Laboratory data

Pb (300 K) was studied experimentally, and its density equals 11.3 g/cm³.